Laboratory data

Ni47.6Mn25.7Ga26.7 (298 K) | lab-measured | unit cell a = 5.85 Å
KMnCrF6 (tetragonal tungsten bronze type) | lab-measured | unit cell a = 12.649 Å, c = 7.935 Å
NiCO3(H2O)6 (hellyerite) | lab-measured | unit cell a = 10.77 Å, b = 7.3 Å, c = 18.68 Å
V2ZnO4 (Fd-3m, spinel structure) | lab-measured | unit cell a = 8.39 Å
Pt33Pb10Bi57 (Pt4PbBi7 type, orthorhombic) | lab-measured | unit cell a = 6.84 Å, b = 4.12 Å, c = 12.55 Å
La2SnSe5 (tetragonal) | lab-measured | unit cell a = 6.15 Å, c = 8.73 Å
RbPbBi3Se6 (hexagonal, 173 K) | lab-measured | unit cell a = 4.185 Å
Tl2GeSe3 (triclinic) | lab-measured | unit cell a = 6.925 Å, b = 6.934 Å, c = 8.771 Å